Laboratory data

By experiment, one obtains for K2FeO4 (K2SO4 type, for Fe, 1.6 K) a hyperfine field of 142 kOe.
By experiment, one obtains for EuPd2Si2 (amorphous, film, average field, for Eu, 1.4 K) a hyperfine field of 240 kOe.
By experiment, one obtains for NiFe1.5Cr0.5O4 (polycrystal, spinel, octahedral B site, average field, for Ni) a hyperfine field of 84 kOe.
Measurements on Er (for Er, 4.2 K) yield a hyperfine field of 7550 kOe.
By experiment, one obtains for EuCd6 (for Eu, 0.83 K) a hyperfine field of 240 kOe.
Measurements on Fe3O4 (Fd-3m, magnetite, inverse spinel, tetrahedral site, for Fe, 295 K) yield a hyperfine field of 491 kOe.
By experiment, one obtains for Fe0.99Co0.01 (powder, Co solute site, extrapolated to 0 K, for Co, 0 K) a hyperfine field of 289.7 kOe.
By experiment, one obtains for Fe2C (ε-carbide, hexagonal, third of three components, catalytically synthesized at 160 C, for Fe) a hyperfine field of 130 kOe.
By experiment, one obtains for Fe (Cu impurity in Fe host, for Cu, 273 K) a hyperfine field of 212.7 kOe.
By experiment, one obtains for Fe3Al (site A, for Fe, 0 K) a hyperfine field of 234 kOe.
By experiment, one obtains for FeOOH (α, for Fe, 300 K) a hyperfine field of 389 kOe.
Measurements on FeBr2 (P-3m1, CdI2 type, for Fe, 4.2 K) yield a hyperfine field of 28.4 kOe.
Measurements on Fe3O4 (Fd-3m, magnetite, B site Fe2.5+, for Fe, 298 K) yield a hyperfine field of 450 kOe.
Measurements on Y3Fe5O12 (Fe3+, octahedral site, for Fe, 300 K) yield a hyperfine field of 474 kOe.
By experiment, one obtains for EuAg5 (extrapolated to 0 K, for Eu) a hyperfine field of 245 kOe.
By experiment, one obtains for Fe3C (cementite, site Fe_S, for Fe, 298 K) a hyperfine field of 207 kOe.
Measurements on Fe2O3 (α, dilute Sn4+ dopant, below Morin temperature, for Sn, 77 K) yield a hyperfine field of 132 kOe.
By experiment, one obtains for Fe7S8 (pyrrhotite, third of three iron sites, for Fe) a hyperfine field of 225 kOe.
Measurements on CoAl0.1Fe1.9O4 (Fd-3m, spinel, tetrahedral A site, for Fe, 298 K) yield a hyperfine field of 487 kOe.
Measurements on ErAl3 (cubic, extrapolated to 0 K, for Er, 0 K) yield a hyperfine field of 4050 kOe.
Measurements on Fe2Hf (site with 70.3 deg between hyperfine field and [111], for Fe, 300 K) yield a hyperfine field of 184 kOe.
By experiment, one obtains for Fe (at impurity nucleus in host metal, for V, 273 K) a hyperfine field of 84.6 kOe.
Measurements on LuFe2 (amorphous, average over Fe sites, for Fe) yield a hyperfine field of 200 kOe.
Measurements on FeF2 (P42/mnm, rutile, for Fe, 4.2 K) yield a hyperfine field of 329 kOe.
By experiment, one obtains for FeN0.116 (martensite, Fe site without N neighbour, for Fe, 80 K) a hyperfine field of 340 kOe.
By experiment, one obtains for Rh2MnSn (Fm-3m, L2_1 Heusler, dilute Cd impurity at Sn site, for Cd, 77 K) a hyperfine field of 189 kOe.
By experiment, one obtains for CoAl0.1Fe1.9O4 (Fd-3m, spinel, octahedral B site, for Fe, 4.2 K) a hyperfine field of 546 kOe.
Measurements on Fe (for Fe, 298 K) yield a hyperfine field of 334 kOe.
Measurements on Fe3O4 (powder, inverse spinel, B (octahedral) site, for Fe, 298 K) yield a hyperfine field of 457 kOe.
By experiment, one obtains for Eu3Fe5O12 (garnet, one of two Eu sites; temperature given as (0) K, for Eu, 0 K) a hyperfine field of 570 kOe.
By experiment, one obtains for FeCO3 (R-3c, siderite, extrapolated to 0 K, for Fe) a hyperfine field of 184 kOe.
Measurements on EuFe4P12 (Im-3, filled skutterudite, Eu2+ site, for Eu, 4.2 K) yield a hyperfine field of 670 kOe.